Experimental results

formula, source, static permittivity
"RbBr (Fm-3m, NaCl structure, 298 K)", lab-measured, 4.9
"LiNbO3 (film, RF magnetron sputtered film on Si)", lab-measured, 28
B (at 0.5 MHz), lab-measured, 13
"Ta2O5 (amorphous, film)", lab-measured, 26
"LiNbO3 (eps22, unclamped, doped with 2% ZrO2, in the basal plane, 298 K)", lab-measured, 72
"BiFeO3 (film, (001) oriented film, approximate, along [001])", lab-measured, 100
"TiO2 (P42/mnm, rutile, at 1 MHz to 1 GHz)", lab-measured, 80
"Ba3.6Sr0.9Nd9Ti18O54 (ceramic, at microwave frequency)", lab-measured, 87